It takes 4.64 eV to lift an electron across the band gap of Ba2In2Si3O10S.

GaS ($E_g$ = 2.5 eV) is a semiconductor.